Measured properties

formula, source, Debye temperature [K]
"Mn (Debye fit near T/theta = 0.3, calorimetric)", measured, 420
HfNbReTiZr (bcc), measured, 255
"Rb (from low-temperature heat capacity, calorimetric)", measured, 56
Ti (calorimetric), measured, 426.2
"InSb (F-43m, zinc blende, calorimetric)", measured, 240
"Kr (solid, limit T to 0 K, calorimetric)", measured, 72
"Co (from heat capacity at T near half the Debye temperature, calorimetric)", measured, 440
"La (P63/mmc, dhcp)", measured, 142
"As (crystalline, calorimetric)", measured, 282
"KI (Fm-3m, NaCl type, approximate, temperature dependent)", measured, 140
"Ti (low-temperature limit, calorimetric)", measured, 430
"Nb0.6Pd0.4 (P42/mnm, σ)", measured, 293
"Cd (from compressibility, density and Poisson's ratio, isotropic, elastic)", measured, 168
Li2Pd3B (calorimetric), measured, 202
"Hf2Rh (Ti2Ni type, as-cast, calorimetric)", measured, 176
"LiF (Fm-3m, NaCl structure, from room-temperature elastic constants, elastic, 298 K)", measured, 739